Experimental results

compound & method & formation enthalpy [kJ/mol] \\
\hline
TiC (fcc, 298 K) & experiment & -183.4 \\
Mn3(AsO4)2 (298.15 K) & experiment & -2366.3 \\